Measured properties

Pd (Fm-3m, fcc, 298 K) was studied experimentally, and its bulk modulus equals 193 GPa.

C (diamond, experimental reference value) was studied experimentally, and its bulk modulus equals 442 GPa.

As measured, ZnO (P63mc, wurtzite, adiabatic, Hill average, 293 K) is found to have a bulk modulus of 143.58 GPa.

As measured, Sm (α-Sm) is found to have a bulk modulus of 37.8 GPa.